Reported measurements

Pu (elastic) was studied experimentally, and its Debye temperature equals 204 K.
Ag (powder, diffraction, 286 K) was studied experimentally, and its Debye temperature equals 197 K.
As measured, NaCl (Fm-3m) is found to have a Debye temperature of 321 K.
Ca (low-temperature limit, calorimetric) was studied experimentally, and its Debye temperature equals 230 K.
As measured, LiF (limit T to 0 K, elastic, 0 K) is found to have a Debye temperature of 734 K.
H2 (solid, ortho-hydrogen, low-temperature limit, calorimetric) was studied experimentally, and its Debye temperature equals 114 K.
As measured, Na (low-temperature limit, from T^3 specific heat, calorimetric) is found to have a Debye temperature of 158 K.
As measured, Nb (from liquid-helium-range heat capacity, calorimetric) is found to have a Debye temperature of 275 K.